Task: give the experimental result for MoP (hexagonal, 298 K).
Answer: density 7.3 g/cm³

Q: What density has been measured for NiTe (P63/mmc, powder, NiAs type, X-ray density)?
A: 8.5 g/cm³.